Laboratory data

composition	activation energy of diffusion (measured) [kJ/mol]
V (for H, 143 to 573 K)	4.34
Mo (Im-3m, bcc, for C)	171.6
Fe (austenite (γ, fcc), for Fe)	286
PbSe (1e+19 carriers per cm³, p-type, for Pb, 673 to 1073 K)	53
MgO (Fm-3m, rock salt, for O)	343
Au (for Au, 903 to 1283 K)	174.6
Fe (α, chemical interdiffusion, 1.1-1.2 mol% Mo, for Mo, 1203 to 1533 K)	241
KAlSi3O8 (sanidine, 18O tracer in O2 at 0.1 MPa, for O, along normal to (001), 1142 to 1326 K)	245
NaCl (approximate value, for Na)	173
Mo0.18Ni0.82 (polycrystal, for Ni, 1223 to 1623 K)	218.6
Mo (protium, absence of trapping, for H)	22.3
Ag (for Cu)	183.8
Ni0.947W0.053 (polycrystal, for W, 1373 to 1568 K)	337
Pr (Im-3m, β, for Pr, 1075 to 1150 K)	123.1
Ge (for O, 900 to 1200 K)	195
Zr0.88Al0.12 (interdiffusion, for Al, 1373 to 1573 K)	189.2